Measured properties

composition	piezoelectric coefficient d33 (measured) [pC/N]
Pb0.55Bi0.45Ti0.55Sc0.225Fe0.225O3 (ceramic)	298
ZnO (P63mc, wurtzite)	12
Pb0.98Bi0.02Zr0.51Ti0.48Zn0.01O3 (ceramic, perovskite, doped with 0.5 at% Co, sintered at 950 C)	270
Ba0.85Ca0.15Ti0.9Zr0.1O3 (ceramic, R-T phase boundary, 298 K)	620
BaTiO3 (ceramic, poled commercial ceramic)	190
Pb(Mg0.2167Nb0.4333Ti0.35)O3 (ceramic, perovskite, poled ceramic, 298 K)	270
Ba0.85Ca0.15Zr0.1Ti0.9O3 (ceramic, perovskite, doped with 0.5 wt.% Li)	164
PbTi0.4116Zr0.5684Cd0.01W0.01O3 (ceramic, poled)	210